- In2MgS4 (Fd-3m, spinel, for In-S): bond length (measured) 2.6 Å
- KCl (for K-Cl, 0 K): bond length (measured) 3.1 Å
- Ni81B19 (amorphous, mean first-neighbour distance, for Ni-Ni): bond length (measured) 2.5 Å
- SmLiO2 (P21/c, powder, δ, shortest of seven, for Sm-O): bond length (measured) 2.4 Å
- MgSiO3 (R-3, ilmenite type, average over octahedron, for Si-O): bond length (measured) 1.8 Å
- LaGe2 (I41/amd, α-ThSi2 type, for Ge-Ge): bond length (measured) 2.4 Å
- YB4 (P4/mbm, UB4 type, B(1)-B(1)', inter-octahedral along c, for B-B): bond length (measured) 1.6 Å
- GdBa2Cu3O7 (Pmmm, orthorhombic, Cu(2)-O(2) in-plane bond, for Cu-O): bond length (measured) 1.9 Å
- TmPd2Si2 (I4/mmm, polycrystal, ThCr2Si2 type, for Tm-Si): bond length (measured) 3.1 Å
- K3Co(CN)6 (for Co-C): bond length (measured) 1.9 Å
- MgNd2TiO6 (P21/c, powder, monoclinic perovskite, shortest of three distances, for Ti-O): bond length (measured) 1.9 Å
- Mg2SiO4 (Pnma, forsterite, Mg(1)-O(2) bond, for Mg-O, 1873 K): bond length (measured) 2.1 Å
- Na2MnF5 (bridging F, long bond, second Mn site, for Mn-F): bond length (measured) 2.1 Å
- Ba2FeMoO6 (I4/mmm, tetragonal double perovskite, equatorial O2, four bonds, for Mo-O, 290 K): bond length (measured) 2 Å
- Gd9.33(SiO4)6O2 (apatite, mean over 7-coordinated Gd site, for Gd-O): bond length (measured) 2.4 Å
- AlBO3 (R-3c, calcite type, for B-O): bond length (measured) 1.4 Å
- Ca2P2O7 (β, mean over all PO4 tetrahedra, for P-O): bond length (measured) 1.5 Å
- NbPSe (Immm, powder, for Nb-Nb): bond length (measured) 2.9 Å
- NbSnS2 (P63/mmc, powder, for Sn-S): bond length (measured) 2.8 Å
- ZnO (four-coordinate structure, for Zn-O): bond length (measured) 2 Å
- CrF2 (monoclinic distorted rutile, middle of three pairs of bonds, for Cr-F): bond length (measured) 2 Å
- MgCO3 (R-3c, magnesite, for C-O): bond length (measured) 1.3 Å
- OsAs2 (Pnnm, powder, marcasite, anion pair, for As-As): bond length (measured) 2.5 Å
- Eu1.81Ce0.19Cu0.99Fe0.01O4 (I4/mmm, polycrystal, T' (tetragonal), for Cu-O): bond length (measured) 2 Å
- BaZrO3 (for Zr-O): bond length (measured) 2.1 Å
- BaO (for Ba-O): bond length (measured) 2.8 Å
- K3BAs2 (C2/c, for B-As): bond length (measured) 1.9 Å
- S3N2O2 (terminal S (bonded to O) to N, within molecule, for S-N): bond length (measured) 1.6 Å
- KH2PO4 (high-temperature tetragonal, for P-O, 293 K): bond length (measured) 1.5 Å
- RhBi2 (P21/c, α, arsenopyrite type, shorter, bonding metal-metal distance, for Rh-Rh, 298 K): bond length (measured) 3.2 Å
- Zn(NH3)4Mo(O2)4 (I-4, within peroxo group, for O-O): bond length (measured) 1.6 Å
- Tl2Ba2CuO6 (Cmce, powder, orthorhombic Tl-2201, for Cu-O, 298 K): bond length (measured) 1.9 Å